Values from experiment

| compound | density [g/cm³], lab-measured |
|---|---|
| CuHgSI (orthorhombic, low-temperature) | 6.7 |
| Ni2FeO2(BO3) (Pbam, bonaccordite) | 5.2 |
| Be3Al2(SiO3)6 (P6/mcc, beryl, natural emerald, Cr-bearing) | 2.7 |
| KZnF3 (Pm-3m, cubic perovskite, 295 K) | 4 |
| Ge3Li2CoO8 (ordered spinel) | 5.1 |
| Kr (solid, solid at melting point) | 2.8 |
| NaZn(OH)MoO4 (Pnma, calculated from lattice parameters) | 4 |
| KF | 2.6 |
| Cs (cubic, 78 K) | 2 |
| CaHo2S4 (Pnma, Yb3S4 type) | 5.1 |
| KFe3(Si3AlO10)(OH)2 (annite) | 3.3 |
| Lu3Al5O12 (garnet, synthetic, specific gravity) | 6.7 |
| Al3(PO4)2(OH)2F(H2O)5 (fluorwavellite, orthorhombic, calculated from X-ray cell) | 2.4 |
| PuF3 (hexagonal, 293 K) | 9.3 |
| Be (compact bulk material) | 1.9 |
| Be12Nb (tetragonal) | 2.9 |
| KFe3(SO4)2(OH)6 (jarosite) | 3.2 |
| K2CrO4 (orthorhombic, 298 K) | 2.7 |
| K2Mn3S4 (orthorhombic) | 2.9 |
| Ca5(PO4)3F (P63/m) | 3.2 |
| Ca2MgSi2O7 (akermanite, printed as specific gravity) | 3 |
| Mn3(PO4)2(H2O)3 (orthorhombic) | 3.1 |
| ZrO2 (baddeleyite) | 5.7 |
| MnWO4 (huebnerite, natural mineral, specific gravity) | 7.1 |
| CaNa(PO3)3 | 2.9 |
| PbAgAsS3 (P21/c, marrite) | 5.8 |
| NaCaNb2O6F (Fd-3m, pyrochlore, specific gravity, 292.65 K) | 4.2 |
| Na2SO4(H2O)10 (monoclinic, 298 K) | 1.5 |
| Sn (initial density of shock-compression sample) | 7.3 |
| Ar (solid) | 1.7 |
| UAl2 (298 K) | 8.1 |
| SiO2 (quartz (rock crystal), 298 K) | 2.6 |